Reported measurements

Al67Ti25Mn8 (Pm-3m, L1_2) by measurement -> Young's modulus 174 GPa